Reported measurements

Experiments find that W (1773 K) has a resistivity of 49 μΩ cm.
Experiment gives Zr (α, 298 K) a resistivity of 45 μΩ cm.
Experiments find that Au (Fm-3m, fcc) has a resistivity of 2.12 μΩ cm.
Experiments find that Dy (hexagonal, 298 K) has a resistivity of 91 μΩ cm.
Experiment gives Cu (conductivity, annealed wire) a resistivity of 1.72 μΩ cm.
Experiments find that Ta (293 K) has a resistivity of 12.43 μΩ cm.
Experiments find that Ir (residual resistivity subtracted, 80 K) has a resistivity of 0.72 μΩ cm.
Experiment gives Cd (electrical conductivity, 293 K) a resistivity of 7.052 μΩ cm.
Experiment gives Ag (residual resistivity subtracted, 100 K) a resistivity of 0.42 μΩ cm.
Experiments find that YBa2Cu3O7 (orthorhombic 123, oxygen content 7-delta, 300 K) has a resistivity of 1600 μΩ cm.
Experiments find that AuSn2 (298 K) has a resistivity of 33.3 μΩ cm.
Experiments find that MoSi2 (film, approximate, typical thin film) has a resistivity of 100 μΩ cm.
Experiments find that CrB (298 K) has a resistivity of 46 μΩ cm.
Experiments find that Ga (293 K) has a resistivity of 14.9 μΩ cm.
Experiment gives U (γ, 1073 K) a resistivity of 54 μΩ cm.
Experiment gives Re (printed as conductivity, 273 K) a resistivity of 18.9 μΩ cm.
Experiment gives Fe3Si (polycrystal, sintered) a resistivity of 50 μΩ cm.
Experiment gives Cs (conductivity, solid, 292.5 K) a resistivity of 21.1 μΩ cm.
Experiments find that Ho (P63/mmc, α, hcp, along c, 298 K) has a resistivity of 61 μΩ cm.
Experiments find that Fe (ideally pure element, intrinsic part, 295 K) has a resistivity of 9.8 μΩ cm.
Experiments find that Pb (electrical conductivity, 298 K) has a resistivity of 21.7 μΩ cm.
Experiment gives Os (cph, 273 K) a resistivity of 8.12 μΩ cm.
Experiments find that Pd0.5Co0.5 (approximate maximum of alloy series, 1073 K) has a resistivity of 100 μΩ cm.
Experiments find that Ni (pure, annealed, 293 K) has a resistivity of 6.844 μΩ cm.